Laboratory data

Researchers measured NaCl (intrinsic, high temperature) and found that its activation energy of ionic conduction is 1.982 eV.

When Pb(Zn0.333Nb0.667)0.5(Zr0.47Ti0.53)0.5O3 (ceramic, perovskite, high-temperature region, oxygen vacancy migration, annealed in oxygen at 950 C, for O) is measured, the activation energy of ionic conduction is 1.43 eV.

Researchers measured Y0.05Mo0.05Er0.20Bi0.70O1.575 (Fm-3m, ceramic, cubic fluorite, low-temperature range, for O, 723 to 873 K) and found that its activation energy of ionic conduction is 1.0474 eV.

Researchers measured AgI (α, for Ag, 418 to 828 K) and found that its activation energy of ionic conduction is 0.052 eV.

Researchers measured LiI (intrinsic, high-temperature range, 523 to 623 K) and found that its activation energy of ionic conduction is 0.92033 eV.

When NaCl (extrinsic, low-temperature range, 643 to 833 K) is measured, the activation energy of ionic conduction is 0.88 eV.

When H2O (ice, pure ice at ambient pressure, for H) is measured, the activation energy of ionic conduction is 0.7 eV.

Researchers measured AgI (α (bcc), above 146 °C transition, for Ag) and found that its activation energy of ionic conduction is 0.05 eV.

When Li7P3S11 (crystalline, synthesised in acetonitrile, annealed at 260 C, for Li) is measured, the activation energy of ionic conduction is 0.239 eV.

When Ca(OH)2 (protonic, anomalous region II just before dehydration, H2-saturated Pd electrodes, for H) is measured, the activation energy of ionic conduction is 2.2 eV.

Researchers measured KBr (intrinsic) and found that its activation energy of ionic conduction is 1.97 eV.

Researchers measured Na3SbS4 (for Na) and found that its activation energy of ionic conduction is 0.22 eV.

When Sr3Ca1.18Nb1.82O9 (protonic conduction, oxygen-deficient (delta not given), for H) is measured, the activation energy of ionic conduction is 0.66 eV.

Researchers measured Ag2GeS3 (amorphous, melt-quenched glass, for Ag) and found that its activation energy of ionic conduction is 0.327 eV.

Researchers measured Bi2Sr2Nb2GaO11.5 (Aurivillius, for O) and found that its activation energy of ionic conduction is 1.28 eV.

Researchers measured Ba3Ca1.18Nb1.82O8.73 (Fm-3m, proton conduction, for H) and found that its activation energy of ionic conduction is 0.52 eV.

Researchers measured Li4.5Nd3Te0.5Sb1.5O12 (Ia-3d, polycrystal, garnet, approximate, composition independent, for Li) and found that its activation energy of ionic conduction is 0.6 eV.

When CaF2 (Fm-3m, fluorite, for F) is measured, the activation energy of ionic conduction is 1.04 eV.

Researchers measured (NH4)1.66Mg0.66Al10.34O17 (β-alumina, ion rich, y about 0.66, for H, 298 to 673 K) and found that its activation energy of ionic conduction is 0.18 eV.

Researchers measured TlCl (from fit of sigma times T, 473 to 623 K) and found that its activation energy of ionic conduction is 0.75 eV.

Researchers measured Y3Al5O12 (extrinsic, oxygen vacancies fixed by background acceptors, n-type part subtracted, for O) and found that its activation energy of ionic conduction is 2.3 eV.

When Mg2GeO4 (cubic, conductivity at least partly ionic, 1273 to 1313 K) is measured, the activation energy of ionic conduction is 0.97 eV.

Researchers measured KI (cation contribution, for K, 703 to 873 K) and found that its activation energy of ionic conduction is 1.69 eV.

When Zr0.85Ca0.15O1.85 (cubic fluorite, extrinsic, intermediate temperatures, for O, 773 to 1473 K) is measured, the activation energy of ionic conduction is 1.21 eV.